Band gap
- thallium gallium disulfide (TlGaS2): 2.45 eV
- osmium disulfide: 2.0 eV
- cadmium aluminum sulfide: 4.2 eV
- Na2SrSiS4: 3.87 eV